Si (donor, boron-doped silicon, for FeB pair) | lab-measured | defect level above the valence band 0.1 eV
Si (0/+ transition, emission activation energy, for tin-vacancy pair) | lab-measured | defect level above the valence band 0.32 eV
Si (acceptor, for Tl, 300 K) | lab-measured | defect level above the valence band 0.26 eV
SiC (P63mc, 6H, acceptor, second of two levels, thermal ionisation energy, for Sc) | lab-measured | defect level above the valence band 0.55 eV
Si (Cu-related hole trap, for Cu) | lab-measured | defect level above the valence band 0.53 eV
Si (acceptor, substitutional, for Ga) | lab-measured | defect level above the valence band 0.071 eV
GaP (acceptor, for Mn) | lab-measured | defect level above the valence band 0.38775 eV
Si (diamond, donor, C_iO_i(0/+), for interstitial carbon-interstitial oxygen pair) | lab-measured | defect level above the valence band 0.36 eV
GaAs (acceptor, Cu on Ga site (Jahn-Teller distorted), for Cu) | lab-measured | defect level above the valence band 0.156 eV
CdSe (P63mc, wurtzite, deep donor Fe2+(3d6), Cd site, from photo-ionization threshold subtracted from gap, for Fe) | lab-measured | defect level above the valence band 0.58 eV
Hg0.61Cd0.39Te (hole trap related to Cu, p-type, for Cu) | lab-measured | defect level above the valence band 0.07 eV
GaAs (acceptor, Ga site, for Mg) | lab-measured | defect level above the valence band 0.028 eV
ZnO (acceptor, shallower of two states, for Li) | lab-measured | defect level above the valence band 0.15 eV
GaP (acceptor, for Be) | lab-measured | defect level above the valence band 0.056 eV
InSb (F-43m, acceptor, for Co) | lab-measured | defect level above the valence band 0.008 eV
InP (acceptor, for Mn) | lab-measured | defect level above the valence band 0.25 eV
Si (for Ni) | lab-measured | defect level above the valence band 0.22 eV
InP (acceptor, isolated substitutional, for Cr) | lab-measured | defect level above the valence band 0.96 eV
SiC (P63mc, 4H, boron-related D center, for B) | lab-measured | defect level above the valence band 0.55 eV
GaP (isoelectronic hole trap, for Bi) | lab-measured | defect level above the valence band 0.04 eV
GaAs (acceptor, for Li) | lab-measured | defect level above the valence band 0.51 eV
GaAs (film, hole trap near strained InAs/GaAs quantum dot layer, thermal activation energy, Be-doped p-type, for dislocation) | lab-measured | defect level above the valence band 0.34 eV
Si (donor, after electron irradiation, for C interstitial) | lab-measured | defect level above the valence band 0.3 eV
Si (shallow acceptor, substitutional, for Al) | lab-measured | defect level above the valence band 0.07 eV
Ge (acceptor, for Ga) | lab-measured | defect level above the valence band 0.0104 eV
Si (donor, interstitial-substitutional pair, activation energy, for VAu pair (vanadium-gold)) | lab-measured | defect level above the valence band 0.42 eV
GaAs (acceptor, for Fe) | lab-measured | defect level above the valence band 0.52 eV
GaAs (hole trap, near active/buffer layer interface of MESFET, for Cr) | lab-measured | defect level above the valence band 0.91 eV
GaAs (hole trap HL3, thermal emission energy, for Fe) | lab-measured | defect level above the valence band 0.59 eV
GaP (donor, for S, 4.2 K) | lab-measured | defect level above the valence band 2.2437 eV
SiC (hexagonal (alpha), acceptor, at zero donor concentration, for Al) | lab-measured | defect level above the valence band 0.27 eV
SiC (P63mc, 6H, shallow acceptor, hexagonal site (h), for Ga) | lab-measured | defect level above the valence band 0.317 eV